Task: give the experimental result for Ba2Zn3F10.
Answer: monoclinic angle β 112.3 °